Laboratory data

| composition | Young's modulus [GPa], lab-measured |
|---|---|
| Al (polycrystal, commercial-purity foil, above 99%) | 70.9 |
| Sn (β, 293 K) | 49.9 |
| Pd (polycrystal, 293 K) | 123 |
| Rh (fcc) | 372 |
| Al2O3 (ceramic, sintered, approximately 5% porosity) | 365 |
| Zr0.9Y0.2O2.1 (cubic, dynamic modulus, 10 mol% Y2O3, along [100], 298 K) | 335 |
| (ZrO2)0.97(Y2O3)0.03 (ceramic, 3 mol% Y2O3) | 217 |
| C (graphite, whisker, along whisker axis) | 680 |
| LiCaAlF6 | 110 |
| NbC0.964 (polycrystal, hot-pressed, adjusted to zero porosity, 298 K) | 490 |
| PbTiO3 (tetragonal, a domain, in-plane polarization, along a) | 63 |
| MgO (whisker, along its axis) | 310 |